InTl
Gap: 0 eV

Tl6SI4
Gap: 2.04 eV

dithallium tritelluride
Gap: 0.7 eV

Tl4SiSe4
Gap: 1.7 eV

La3Tl
Gap: 0 eV

Tl2SnTe5
Gap: 0.25 eV